formula & method & heat capacity [cal/(mol K)] \\
\hline
SiC (F-43m, β, 298 K) & experiment & 6.42 \\
PuH2 (298 K) & experiment & 9.325 \\
FeSO4(H2O)7 (mean over range, 292 to 320 K) & experiment & 96.2 \\
Fe (Im-3m, alpha (bcc), 99.9+% purity, 298 K) & experiment & 5.98 \\
Nb2C (298 K) & experiment & 14.48 \\
B2O3 (crystalline, 298 K) & experiment & 15.04 \\
Hg2I2 (298 K) & experiment & 25.3 \\
Th (fcc, 298 K) & experiment & 6.53 \\
MnWO4 (298 K) & experiment & 30.45 \\
Ca(OH)2 (mean over range, 276 to 373 K) & experiment & 21.4 \\
Sm (α, 298 K) & experiment & 7.06 \\
Yb2(SO4)3 (mean over 273-373 K, 273 to 373 K) & experiment & 65.9 \\